{"formula": "Pr2Fe17 (9d3 site, for Fe, 85 K)", "source": "measured", "hyperfine field [kOe]": 306}
{"formula": "CoF2 (internal field, antiferromagnetic state, near 0 K, for Co)", "source": "measured", "hyperfine field [kOe]": 180}
{"formula": "Fe79.5Pt0.5B20 (amorphous, most probable field, low temperature (80 K or below), for Fe)", "source": "measured", "hyperfine field [kOe]": 290}
{"formula": "Fe2P (Fe_II site, for Fe, 77 K)", "source": "measured", "hyperfine field [kOe]": 174}
{"formula": "Yb6Fe23 (Fm-3m, Th6Mn23 type, f1 site, for Fe, 16 K)", "source": "measured", "hyperfine field [kOe]": 309}
{"formula": "Fe3O4 (magnetite, octahedral B site, in mixture with iron niobates, for Fe, 298 K)", "source": "measured", "hyperfine field [kOe]": 468.8}
{"formula": "Fe16N2 (α'', one of three Fe subspectra, for Fe)", "source": "measured", "hyperfine field [kOe]": 407}
{"formula": "YBa2(Cu0.97Fe0.03)3O6.2 (powder, Fe on Cu(2) site, quenched from 950 C, oxygen content approximate, for Fe, 300 K)", "source": "measured", "hyperfine field [kOe]": 295}
{"formula": "Fe83P6B11 (amorphous, average over field distribution, for Fe, 300 K)", "source": "measured", "hyperfine field [kOe]": 263}
{"formula": "Fe2.8Sn0.2O4 (powder, Sn4+ on B site, for Sn, 300 K)", "source": "measured", "hyperfine field [kOe]": 184}
{"formula": "NiFe2O4 (Fd-3m, inverse spinel, octahedral B site, for Fe, 4 K)", "source": "measured", "hyperfine field [kOe]": 548}